compound	refractive index (measured)
TiO2 (Pbca, at 607 nm, brookite, middle principal value, 298 K)	2.5739
NaAlSi2O6 (polycrystal, at 589 nm, jadeite, aggregate mean index)	1.66
Ca5H2(AsO4)4(H2O)4 (at 589 nm, sainfeldite)	1.61
S (Fddd, at 671 nm, α, least principal value)	1.9398
MgSO3(H2O)6 (R3, at 589 nm, greatest principal value)	1.511
SiO2 (at 589 nm, tridymite, single value listed for anisotropic crystal)	1.47
Ca3Si2O7 (at 589 nm, rankinite, middle principal value)	1.645
Mg4Fe3Si8O22(OH)2 (at 589 nm, cummingtonite, least principal value)	1.64